Values from experiment

La0.3Sr0.7Ti0.55Co0.45O3 (Pm-3m, powder, cubic perovskite, includes chemical expansion from oxygen loss, 573 to 1173 K) | measured | linear thermal expansion coefficient 23.6 10⁻⁶/K
Mg (polycrystal, 98.5% purity, sintered and hot extruded) | measured | linear thermal expansion coefficient 28.6 10⁻⁶/K
Ca0.8Sr0.2Zr4P6O24 (ceramic, sintered at 1673 K for 1 h after drying, 293 to 1073 K) | measured | linear thermal expansion coefficient 0.39 10⁻⁶/K
C (Fd-3m, diamond, 1600 K) | measured | linear thermal expansion coefficient 5.87 10⁻⁶/K
CdCO3 (R-3c, calcite type, in the basal plane, 298 K) | measured | linear thermal expansion coefficient -2.13 10⁻⁶/K
YBa2Cu3O7 (along b, 293 K) | measured | linear thermal expansion coefficient 9.6 10⁻⁶/K
ThO2 (ceramic, 293 to 1123 K) | measured | linear thermal expansion coefficient 9.04 10⁻⁶/K
Ti (P63/mmc, hcp, 500 K) | measured | linear thermal expansion coefficient 9.8 10⁻⁶/K
CrOCl (along c, 78 to 300 K) | measured | linear thermal expansion coefficient 5 10⁻⁶/K
Fe (ingot iron, 99.9+%, 273 to 373 K) | measured | linear thermal expansion coefficient 11.7 10⁻⁶/K
UN (Fm-3m, NaCl type) | measured | linear thermal expansion coefficient 8 10⁻⁶/K
In (face-centered tetragonal, 293 K) | measured | linear thermal expansion coefficient 33 10⁻⁶/K
S (orthorhombic, along c, 298 K) | measured | linear thermal expansion coefficient 21.4 10⁻⁶/K
SiO2 (quartz, along c, 273 to 773 K) | measured | linear thermal expansion coefficient 12.2 10⁻⁶/K
Zn (polycrystal, commercial, 0.08% Pb, hot-rolled, transverse, along transverse to rolling, 273 to 373 K) | measured | linear thermal expansion coefficient 23 10⁻⁶/K
CeB6 (298 to 1273 K) | measured | linear thermal expansion coefficient 6.67 10⁻⁶/K